{"formula": "Yb", "source": "measured", "Debye temperature [K]": 120.15}
{"formula": "Ta (low-temperature limit, calorimetric)", "source": "measured", "Debye temperature [K]": 250}
{"formula": "Au (θ_D(-2), from the inverse-second frequency moment)", "source": "measured", "Debye temperature [K]": 164}
{"formula": "Mo (for T near half the Debye temperature, calorimetric)", "source": "measured", "Debye temperature [K]": 375}
{"formula": "H (normal hydrogen, measured at about half the Debye temperature)", "source": "measured", "Debye temperature [K]": 105}
{"formula": "CuZn (Pm-3m, β' (CsCl type), Debye model fit to recoilless fraction)", "source": "measured", "Debye temperature [K]": 249}
{"formula": "PbTe (from measured mean sound velocity, elastic, 300 K)", "source": "measured", "Debye temperature [K]": 164}
{"formula": "Fe (Im-3m, α, from heat capacity below 10 K, calorimetric)", "source": "measured", "Debye temperature [K]": 463}
{"formula": "Mo (high-T fit to heat capacity near half the Debye temperature, calorimetric)", "source": "measured", "Debye temperature [K]": 379}
{"formula": "Fe (conventional method)", "source": "measured", "Debye temperature [K]": 420}
{"formula": "La0.60Y0.40 (P63/mmc, dhcp)", "source": "measured", "Debye temperature [K]": 175}
{"formula": "FeS2 (from Debye-type fit to thermal expansion)", "source": "measured", "Debye temperature [K]": 645}
{"formula": "AgBr (cubic)", "source": "measured", "Debye temperature [K]": 145}
{"formula": "Ba8Rh1.2Ge42.7 (diffraction)", "source": "measured", "Debye temperature [K]": 245}
{"formula": "V (resistivity)", "source": "measured", "Debye temperature [K]": 300}
{"formula": "B (amorphous, calorimetric)", "source": "measured", "Debye temperature [K]": 1102}